| compound | ionisation energy [eV], experimental |
|---|---|
| LiF | 13 |
| CdTe | 5.8 |
| NaI | 7.3 |
| Mn2V2O7 (film, intrinsically n-doped film) | 5.5 |